In the laboratory, CsTiOAsO4 (at 633 nm, r33) shows a Pockels coefficient of 38 pm/V.
According to lab measurements, RbTiOPO4 (at 632.8 nm, r33, unclamped, 298 K) has a Pockels coefficient of 33 pm/V.
According to lab measurements, LiNbO3 (at 633 nm, r13, clamped, magnitude, 50-86 MHz) has a Pockels coefficient of 8.6 pm/V.
In the laboratory, LiNbO3 (at 633 nm, r22, unclamped, absolute value, congruent, 1 mol% ZrO2, 298 K) shows a Pockels coefficient of 6.2 pm/V.
According to lab measurements, LiTaO3 (at 633 nm, trigonal, r22) has a Pockels coefficient of 0.5 pm/V.
According to lab measurements, BaTiO3 (tetragonal, effective r_c = r33 - (n_a/n_c)^3 r13, clamped (strain-free), 298 K) has a Pockels coefficient of 23 pm/V.
According to lab measurements, Na3Li(CrO4)2(H2O)6 (at 520 nm, r22, unclamped) has a Pockels coefficient of 0.82 pm/V.
According to lab measurements, Ba2NaNb5O15 (at 633 nm, r42, clamped (high frequency)) has a Pockels coefficient of 75 pm/V.
According to lab measurements, LiTaO3 (effective r_c = (n3/n1)^3 r33 - r13, unclamped) has a Pockels coefficient of 22 pm/V.
In the laboratory, KH2PO4 (r36, unclamped, 298 K) shows a Pockels coefficient of 10 pm/V.
According to lab measurements, InP (F-43m, at 1064 nm, zincblende, r41, unclamped (constant stress)) has a Pockels coefficient of -1.3 pm/V.
According to lab measurements, (NH4)H2PO4 (at 546 nm, r63, unclamped) has a Pockels coefficient of 8.6 pm/V.